[lab-measured] Si (acceptor, for B): defect level above the valence band = 44.4 meV
[lab-measured] In0.53Ga0.47As (acceptor, for Zn): defect level above the valence band = 28 meV
[lab-measured] GaN (acceptor, thermal activation energy, for Mg): defect level above the valence band = 150 meV
[lab-measured] Al0.15Ga0.85As (film, Cu-related hole trap, apparent activation energy, LPE, for Cu): defect level above the valence band = 490 meV
[lab-measured] ZnSe (acceptor, Zn site, for Li): defect level above the valence band = 114 meV
[lab-measured] GaN (acceptor, thermal activation energy, Mg-doped without oxygen codoping, for Mg): defect level above the valence band = 170 meV
[lab-measured] InSb (acceptor, for Zn, 1.5 K): defect level above the valence band = 9.1 meV
[lab-measured] Ga0.28In0.72As0.61P0.39 (film, acceptor, for Zn, 1.6 K): defect level above the valence band = 32 meV
[lab-measured] SiC (P63mc, 6H, acceptor, h site, tentative assignment, for B, 150 to 320 K): defect level above the valence band = 360 meV
[lab-measured] Al0.3Ga0.7As (acceptor, LPE material, approximate, for Zn): defect level above the valence band = 30 meV
[lab-measured] Ge (high-purity Ge grown in H atmosphere, lower level, for divacancy-hydrogen complex): defect level above the valence band = 80 meV
[lab-measured] GaAs (acceptor, Be-implanted, for Be): defect level above the valence band = 28.4 meV
[lab-measured] GaN (film, acceptor, optical ionization energy, for Mg): defect level above the valence band = 290 meV
[lab-measured] ZnTe (acceptor, Zn site, for Li): defect level above the valence band = 60.6 meV
[lab-measured] InN (film, acceptor, from free-to-acceptor emission, approximate, for Mg, 16 K): defect level above the valence band = 61 meV
[lab-measured] SiC (F-43m, 3C, acceptor, for Ga): defect level above the valence band = 343 meV
[lab-measured] GaN (P63mc, 2H, acceptor, for Mg, 298 K): defect level above the valence band = 160 meV
[lab-measured] GaAs (acceptor, approximate value, low concentration, for Cd): defect level above the valence band = 30 meV
[lab-measured] Ge (substitutional acceptor, for B): defect level above the valence band = 10.82 meV
[lab-measured] ZnSe (acceptor, approximate ionization energy, for N): defect level above the valence band = 120 meV
[lab-measured] Si (hole emission from positively charged state, +/0, for divacancy): defect level above the valence band = 210 meV
[lab-measured] CuInSe2 (I-42d, chalcopyrite, acceptor, for Cu on In antisite): defect level above the valence band = 50 meV
[lab-measured] InP (acceptor, for Zn): defect level above the valence band = 46.6 meV
[lab-measured] GaAs (acceptor, Ga site, optical, for Be): defect level above the valence band = 28 meV